Measured properties

- EuS: electronic permittivity (measured) 5
- Na0.52Ca0.48Al1.48Si2.52O8 (plagioclase (andesine), at optical frequencies): electronic permittivity (measured) 2.43
- CsCl (table mostly at 300 K): electronic permittivity (measured) 2.6
- Bi2Te3 (R-3m, trigonal, along c): electronic permittivity (measured) 50
- PbTiO3 (tetragonal, in the basal plane): electronic permittivity (measured) 7.134
- MnS (polycrystal, α, polished pressed powder): electronic permittivity (measured) 6.8
- InAs (300 K): electronic permittivity (measured) 12.37
- PbTe (298 K): electronic permittivity (measured) 36.9
- KAlSi3O8 (orthoclase (adularia), at optical frequencies, along c): electronic permittivity (measured) 2.34
- CdSnAs2 (I-42d, chalcopyrite, in the basal plane): electronic permittivity (measured) 13.7
- CdCr2S4 (Fd-3m, spinel, 300 K): electronic permittivity (measured) 7.84
- VO2 (rutile, metallic phase, free-carrier contribution excluded, along c, 353 K): electronic permittivity (measured) 9
- AlSb (ZnS structure): electronic permittivity (measured) 10.2
- KCl (square of refractive index): electronic permittivity (measured) 2.17
- KH2PO4 (at 500 nm, square of index near 500 nm, not long-wavelength limit, in the basal plane): electronic permittivity (measured) 2.28
- SiC (P63mc, 4H, along c): electronic permittivity (measured) 6.78
- CdS: electronic permittivity (measured) 5.24
- GaAs (polycrystal, 300 K): electronic permittivity (measured) 10.6
- SnSe (along b, 298 K): electronic permittivity (measured) 17
- NaBr: electronic permittivity (measured) 2.64
- Cu2ZnGeS4 (Sellmeier extrapolation to infinite wavelength): electronic permittivity (measured) 6.3
- LiTaO3 (at 500 nm, square of index near 500 nm, not long-wavelength limit, along c): electronic permittivity (measured) 4.75
- HgS (α, in the basal plane): electronic permittivity (measured) 6.3
- B (R-3m, polycrystal, beta-rhombohedral, short-wavelength side of the 21 um absorption band): electronic permittivity (measured) 8.4